When W (at 400 nm, polished surface, 293 K) is measured, the reflectance is 41 %. Researchers measured Si (amorphous, at 193 nm, mainly polished surfaces, 298 K) and found that its reflectance is 55 %. When ZnO (at 248 nm, mainly polished surfaces, 298 K) is measured, the reflectance is 20 %. Researchers measured Ir (at 10600 nm) and found that its reflectance is 97 %. When Bi2S3 (at 420 nm, bismuthinite, minimum) is measured, the reflectance is 40 %. When SrTiO3 (polycrystal, at 8e+06 nm) is measured, the reflectance is 73.9 %. When MnTe (at 620 nm, at 2 eV, 10 K) is measured, the reflectance is 45 %. Researchers measured VS4 (C2/c, at 400 nm, patronite, R2, maximum of anisotropic section) and found that its reflectance is 29.9 %. When PdCu3 (P4mm, at 589 nm, nielsenite) is measured, the reflectance is 62.8 %. Researchers measured Fe3S4 (Fd-3m, at 400 nm, greigite, polished section, natural mineral) and found that its reflectance is 28.8 %. Researchers measured W (at 589 nm, derived from measured n and k) and found that its reflectance is 54 %. When Ag (at 650 nm) is measured, the reflectance is 93.5 %. When Pb9As4S15 (at 1000 nm, gratonite, mean over grains, unpolarised, in air) is measured, the reflectance is 29.9 %. Researchers measured Cu (at 589 nm, derived from measured n and k) and found that its reflectance is 73 %. When Cu12Sb4S13 (at 546 nm, tetrahedrite, natural mineral, in air) is measured, the reflectance is 30.5 %. When Co2CuS4 (at 650 nm, carrollite) is measured, the reflectance is 43.8 %. When Al (film, at 1500 nm, freshly evaporated mirror coating, normal incidence) is measured, the reflectance is 97.4 %. When Al (film, at 400 nm, freshly evaporated mirror coating, normal incidence) is measured, the reflectance is 92.4 %. Researchers measured Pb5Sb4S11 (P21/c, at 400 nm, boulangerite, R2, polarised) and found that its reflectance is 42.8 %. Researchers measured Ag (film, at 10000 nm, freshly evaporated mirror coating) and found that its reflectance is 99.5 %. When PbBi2S4 (Pnma, at 700 nm, galenobismutite, R2, polished section) is measured, the reflectance is 47.1 %. Researchers measured SiO2 (at 10600 nm, 298 K) and found that its reflectance is 20 %. Researchers measured Cu (at 10600 nm) and found that its reflectance is 98 %. Researchers measured AgFe2S3 (at 546 nm, argentopyrite, R1, minimum reflectance direction, in air) and found that its reflectance is 26.4 %. Researchers measured Ni (at 254 nm) and found that its reflectance is 44.9 %. Researchers measured Be (at 800 nm, polished, near-normal incidence) and found that its reflectance is 50 %. When Ag2SnFeS4 (at 640 nm, hocartite, apparent extraordinary R'e, section not exactly along c) is measured, the reflectance is 22.4 %. Researchers measured Si3N4 (amorphous, at 206.6 nm, noncrystalline) and found that its reflectance is 19 %. Researchers measured CuInS2 (at 580 nm, roquesite, R1, polished section) and found that its reflectance is 22.1 %. Researchers measured Co (at 254 nm) and found that its reflectance is 43 %. Researchers measured NiS (at 546 nm, millerite, in the basal plane) and found that its reflectance is 51.5 %. When Ni (at 1200 nm, polished, 293 K) is measured, the reflectance is 74 %.